Laboratory data

| formula | resistivity [μΩ cm], experimental |
|---|---|
| Fe (conductivity, solid at melting point, 1809 K) | 132 |
| Hf (293 K) | 35 |
| Ti0.8062Mo0.1938 (β, quenched from 1000 C, 298 K) | 118 |
| TiNi (Ti-55 wt% Ni, nominally equiatomic, 293 K) | 80 |
| Cu (film, DC, electrodeposited thin film on quartz) | 1.9 |
| K (273 K) | 6.64 |
| C12HNO3 (conductivity, in the basal plane, 298 K) | 4 |
| Er (P63/mmc, hcp, 295 K) | 83.3 |
| Al (conductor metal, 293 K) | 2.803 |
| Pt (conductivity, 293 K) | 9.8 |
| TiN (77 K) | 24.34 |
| Cu0.009Ni0.991 (1 wt% Cu, 300 K) | 8.37 |
| Cu0.890Al0.110 (alloy, composition converted from wt%, 300 K) | 9.68 |
| Cu (conductor copper, hard-drawn, 293 K) | 1.786 |
| Zn (273.2 K) | 5.48 |
| Ag (99.99 wt% min purity) | 1.59 |
| TiSi2 (orthorhombic) | 18 |
| Cu0.989Ni0.011 (273 K) | 2.71 |
| Mg (isotropic average of hexagonal crystal, 273 K) | 3.94 |
| KC8 (stage 1, conductivity, intercalated graphite, in the basal plane) | 9.09 |
| TiC (ceramic, sample density 4.77 g/cm3, 19.3 wt% C, 623 K) | 67.9 |
| Au (293 K) | 2.22 |
| Rh (293 K) | 4.49 |
| Ta (bulk) | 12 |
| Cu0.4801Ni0.5199 (273 K) | 50.19 |
| Ni3Al (298 K) | 38.5 |
| Pt0.826Rh0.174 (Pt-10 wt% Rh, 293 K) | 19 |
| Cu0.994Pd0.006 (99 wt% Cu, 100 K) | 0.91 |
| AuCu3 (disordered, water quenched from 550 C, before irradiation) | 11.2 |
| Ti4AlN2.9 (413 MAX phase, 300 K) | 261 |
| Mo (pure bulk, 300 K) | 5.52 |
| Ti (defect contribution subtracted, 298 K) | 43.1 |